Values from experiment

## Bi2Sr2CaCu2O8 (error above 10%, 298 K)
Lab-measured results
elastic constant C33: 75.8 GPa

## GaN (wurtzite)
Lab-measured results
elastic constant C33: 398 GPa

## Ti (hexagonal)
Lab-measured results
elastic constant C33: 180 GPa

## Al2O3 (R-3c, sapphire, synthetic, 293 K)
Lab-measured results
elastic constant C33: 498.1 GPa

## Ba2NaNb5O15 (orthorhombic mm2, constant electric field)
Lab-measured results
elastic constant C33: 135 GPa

## BaSO4 (barytes)
Lab-measured results
elastic constant C33: 105.3 GPa

## AlN
Lab-measured results
elastic constant C33: 390 GPa

## CdSe (P63mc, B4 (α-ZnS type), 298 K)
Lab-measured results
elastic constant C33: 84.51 GPa

## Mg (P63/mmc, hcp)
Lab-measured results
elastic constant C33: 66.45 GPa

## C (P63/mmc, graphite)
Lab-measured results
elastic constant C33: 37.1 GPa

## ZnO (hexagonal, constant electric field)
Lab-measured results
elastic constant C33: 210.9 GPa

## Zn
Lab-measured results
elastic constant C33: 62.3 GPa

## BeO (bromellite)
Lab-measured results
elastic constant C33: 491.6 GPa

## Si (sample axes, axes 1 and 2 not cube axes)
Lab-measured results
elastic constant C33: 166.1 GPa

## H2O (ice, 250 K)
Lab-measured results
elastic constant C33: 14.75 GPa

## TeO2 (paratellurite, 293 K)
Lab-measured results
elastic constant C33: 105.1 GPa